Values from experiment

Ag0.834In0.166 (for In, 747 to 1002 K) by measurement -> diffusion prefactor D0 0.537 cm²/s